Values from experiment

Measurements on Mo2C (ceramic, 500 g load, hot pressed, 95.55% dense, 298 K) yield a Knoop hardness of 1380 kgf/mm².
Measurements on UO2 (100 g load) yield a Knoop hardness of 600 kgf/mm².
By experiment, one obtains for Al2O3 (R-3c, corundum, 1 kg load, random indenter direction) a Knoop hardness of 1370 kgf/mm².
By experiment, one obtains for AgCl (rocksalt) a Knoop hardness of 9.5 kgf/mm².